SiC (6H) was studied experimentally, and its electron mobility equals 330 cm²/(V s).
VO2 (high-temperature, metallic phase, above transition, Hall, 353 K) was studied experimentally, and its electron mobility equals 0.35 cm²/(V s).
As measured, InAs (film, 6.3e+18 carriers per cm³, 0.2 um thin layer on GaAs 8 degrees off, Hall) is found to have an electron mobility of 2800 cm²/(V s).
As measured, CdO (film, 3.5e+20 carriers per cm³, n-type, spray pyrolysis, 30 mL solution, Hall, 298 K) is found to have an electron mobility of 21 cm²/(V s).